| compound | transverse speed of sound [km/s], measured |
|---|---|
| Fe2.28Mg0.63Ca0.09Al2Si3O12 (Ia-3d, garnet, polarised along [1-10], along [001]) | 4.7 |
| InSb (along [100], 298 K) | 2.3 |
| TiO2 (P42/mnm, rutile, polarised along [100], along [010], 293 K) | 6.7 |
| Y (293 K) | 2.4 |